Table 9. Band gap of some solids
Material	$E_g$ (eV)
CdTl2SnSe4	1.39
Sn (white)	0